Experimental results

Bi2Se2Te (at 700 nm, skippenite, R2, higher reflectance of anisotropic section, natural sample) was studied experimentally, and its reflectance equals 51 %.
As measured, Os (at 600 nm, native osmium, natural mineral, mean over measurements, unpolarised, in air) is found to have a reflectance of 61 %.
GaAs (at 1060 nm, 298 K) was studied experimentally, and its reflectance equals 31 %.
Ag (film, at 3000 nm, evaporated) was studied experimentally, and its reflectance equals 99 %.
As measured, NiSb (P63/mmc, at 580 nm, breithauptite, R2 of anisotropic section) is found to have a reflectance of 53 %.
As measured, MnS (Fm-3m, at 546 nm, alabandite, in air, natural mineral) is found to have a reflectance of 23 %.
Te (P3121, at 460 nm, trigonal, along c) was studied experimentally, and its reflectance equals 68 %.
Be (at 269.5 nm, 298 K) was studied experimentally, and its reflectance equals 58 %.
As measured, PbCuAsS3 (at 546 nm, seligmannite, natural mineral, As partly replaced by Sb, least principal value) is found to have a reflectance of 31 %.
Ir (at 12398 nm) was studied experimentally, and its reflectance equals 98 %.
W (at 248 nm) was studied experimentally, and its reflectance equals 50 %.
As measured, Mn (at 588 nm) is found to have a reflectance of 64 %.
As measured, FeAsS (at 700 nm, arsenopyrite, minimum) is found to have a reflectance of 50 %.
KFe2S3 (Cmcm, at 700 nm, rasvumite, R2, polished section) was studied experimentally, and its reflectance equals 27 %.
As measured, Ag (film, at 10000 nm, fresh vacuum-evaporated surface) is found to have a reflectance of 99 %.
Na0.3CrS2(H2O) (at 420 nm, schöllhornite, R1, lower value of bireflectant section) was studied experimentally, and its reflectance equals 15 %.
FeTiO3 (R-3, at 589 nm, ilmenite, natural mineral, along c) was studied experimentally, and its reflectance equals 16 %.
MnO (at 470 nm, manganosite) was studied experimentally, and its reflectance equals 15 %.
Hf (at 563.5 nm, along c) was studied experimentally, and its reflectance equals 53 %.
FeS2 (at 600 nm, marcasite, maximum) was studied experimentally, and its reflectance equals 53 %.
As measured, PbBi2S4 (Pnma, at 400 nm, galenobismutite, R1, polished section) is found to have a reflectance of 48 %.
As measured, MnO(OH) (P21/c, at 546 nm, manganite, γ, maximum over polarisation) is found to have a reflectance of 22 %.
Ag (film, at 400 nm, fresh vacuum-evaporated surface) was studied experimentally, and its reflectance equals 95 %.
As measured, As2S3 (amorphous, at 25000 nm) is found to have a reflectance of 9 %.
Cu9Ag5HgS8 (at 640 nm, balkanite, R1, polished section) was studied experimentally, and its reflectance equals 32 %.
As measured, Cu2FeSn3S8 (I41/a, at 400 nm, rhodostannite, R2, polished section of natural mineral) is found to have a reflectance of 30 %.
Cu (at 470 nm, native copper) was studied experimentally, and its reflectance equals 53 %.
Zr (at 650 nm, 1255 K) was studied experimentally, and its reflectance equals 49 %.
Fe2TiO4 (ulvöspinel, visible light) was studied experimentally, and its reflectance equals 16 %.
Ag (at 1500 nm) was studied experimentally, and its reflectance equals 98 %.
As measured, CuAl2 (I4/mcm, at 440 nm, khatyrkite, R2 of polarised pair R1-R2, natural crystal with minor Zn) is found to have a reflectance of 70 %.
Cu3SbSe4 (I-42m, at 580 nm, permingeatite, R2, polished section of natural mineral) was studied experimentally, and its reflectance equals 26 %.